As measured, KH2AsO4 (r41, unclamped, 298 K) is found to have a Pockels coefficient of 12.5 pm/V.
As measured, LiNbO3 (at 633 nm, r22 unclamped, absolute value, congruent, doped 1.5 mol% ZrO2, 298 K) is found to have a Pockels coefficient of 6.1 pm/V.